Reported measurements

Task: give the experimental result for LiEuTiO4 (Ruddlesden-Popper type).
Answer: unit cell a = 11.41 Å, b = 5.36 Å, c = 5.35 Å

Task: give the experimental result for Ba46Al6Cu24O84 (P63mc).
Answer: unit cell a = 13.15 Å, c = 17.31 Å

Q: What unit cell has been measured for NaBeSi3O7(OH) (eudidymite)?
A: a = 12.63 Å, b = 7.38 Å, c = 14.02 Å.

Q: What unit cell has been measured for FeSi2 (ferdisilicite, tetragonal)?
A: a = 2.69 Å, c = 5.08 Å.

Task: give the experimental result for TmOF (R-3m, rhombohedral, hexagonal axes).
Answer: unit cell a = 3.76 Å, c = 18.71 Å

Task: give the experimental result for Ti2C0.76 (P-3m1, hexagonal, after hydrogen evacuation at 275 C).
Answer: unit cell a = 3.02 Å

Q: What unit cell has been measured for Li10.5Si1.2Sn0.3P1.5S12 (tetragonal)?
A: a = 8.69 Å, c = 12.62 Å.

Q: What unit cell has been measured for MgK2(PO3)4?
A: a = 11.1 Å, b = 12.56 Å, c = 7.61 Å.

Q: What unit cell has been measured for Pb2P2S6 (monoclinic)?
A: a = 6.6 Å, b = 7.45 Å, c = 9.39 Å.

Task: give the experimental result for Mg5(Si4O10)2(OH)2(H2O)8 (palygorskite (attapulgite)).
Answer: unit cell a = 13.24 Å, b = 17.89 Å, c = 5.21 Å

Task: give the experimental result for Al4FeSi2 (tetragonal).
Answer: unit cell a = 6.13 Å, c = 9.46 Å

Task: give the experimental result for Mg5Al5Si6O21(OH)7 (powder, pumpellyite).
Answer: unit cell a = 8.54 Å, b = 5.72 Å, c = 18.49 Å

Task: give the experimental result for W (β, cubic).
Answer: unit cell a = 5.05 Å

Task: give the experimental result for Pb3Zn3(TeO6)(AsO4)(OH)3 (P6/mmm, dugganite).
Answer: unit cell a = 8.47 Å, c = 5.21 Å

Task: give the experimental result for Th (Im-3m, β, bcc, 1723 K).
Answer: unit cell a = 4.11 Å

Task: give the experimental result for Y0.95Tb0.05Ta0.7Nb0.3O4 (powder, M monoclinic (fergusonite)).
Answer: unit cell a = 7.68 Å, b = 10.94 Å, c = 5.32 Å

Q: What unit cell has been measured for Tm13Zn58 (P63mc, powder, Gd13Zn58 type)?
A: a = 14.14 Å, c = 13.94 Å.

Task: give the experimental result for Mn (I-43m, α).
Answer: unit cell a = 8.9 Å

Q: What unit cell has been measured for Lu3Si5?
A: a = 3.75 Å.

Q: What unit cell has been measured for Gd2Co14B (P42/mnm, tetragonal, 298 K)?
A: c = 11.76 Å.

Q: What unit cell has been measured for Ho (P63/mmc, α, hcp)?
A: a = 3.58 Å, c = 5.62 Å.

Task: give the experimental result for MnDy3AlS7 (P63).
Answer: unit cell a = 9.61 Å, c = 6.12 Å

Q: What unit cell has been measured for Ce (Fm-3m, α, fcc, 93 K)?
A: a = 4.84 Å.

Q: What unit cell has been measured for Ca2PbSi3O9 (margarosanite type)?
A: a = 6.77 Å, b = 9.57 Å, c = 6.72 Å.

Task: give the experimental result for LaClH0.98 (R-3m, ZrBr type).
Answer: unit cell a = 4.1 Å, c = 27.57 Å

Q: What unit cell has been measured for Mg3(PO4)2 (monoclinic)?
A: a = 7.6 Å, b = 8.24 Å, c = 5.08 Å.

Q: What unit cell has been measured for UBe12.99Al0.01 (annealed)?
A: a = 10.26 Å.

Task: give the experimental result for PbZr0.6Ti0.4O3 (R3m, powder, rhombohedral perovskite, hexagonal axes, 295 K).
Answer: unit cell a = 5.75 Å, c = 14.21 Å

Q: What unit cell has been measured for V3Al (Pm-3n, A15)?
A: a = 4.85 Å.

Q: What unit cell has been measured for U3Sb4 (body-centred cubic)?
A: a = 9.11 Å.

Q: What unit cell has been measured for CdSn3Te4 (Fm-3m, film, rock salt)?
A: a = 6.24 Å.

Task: give the experimental result for BeNi (Pm-3m, CsCl type, 298 K).
Answer: unit cell a = 2.62 Å